Laboratory data

composition	magnetic order (measured)
GdBa2Cu3O6 (rare-earth sublattice, for Gd)	antiferromagnetic
SrCu0.1Ru0.9O3	ferromagnetic
La0.5Ba0.5CoO3 (perovskite)	ferromagnetic
Co3O4	antiferromagnetic
BaIrO3 (5H, weak ferromagnet)	ferromagnetic
(NH4)2MnF5 (Pnma, antiferromagnetic chains, weak ferromagnetic interaction between chains)	antiferromagnetic
Zn0.96Co0.04O (insulating, 4 at.% Co-doped ZnO)	ferromagnetic
TbO2 (face-centered cubic)	antiferromagnetic
BiFeO3 (R3c, rhombohedrally distorted perovskite, incommensurate cycloidal spin structure)	antiferromagnetic
CrF3	antiferromagnetic
Sr(Cu0.99Zn0.01)2O3	antiferromagnetic
TmPt2Al3 (Cmmm, YPt2Al3 type)	ferromagnetic
(Bi0.96Mn0.04)2Se3 (film)	ferromagnetic
LaMnO3 (Pnma, orthorhombic perovskite, A-type)	antiferromagnetic
GdTl3	antiferromagnetic
LaOFeAs (stripe-type spin-density wave)	antiferromagnetic
U(In0.6Sn0.4)3	antiferromagnetic
La0.7Ba0.3MnO3 (Pnma, polycrystal, orthorhombic perovskite)	ferromagnetic
Gd3Fe5O12 (Ia-3d, garnet)	ferrimagnetic
UCoGe (weak)	ferromagnetic
Co87.4P12.6 (amorphous)	ferromagnetic
(NH3)K3C60 (powder)	antiferromagnetic
Sr2CuWO6 (perovskite)	antiferromagnetic
DyBa2Cu3O6.95 (rare-earth sublattice, oxygen-rich)	antiferromagnetic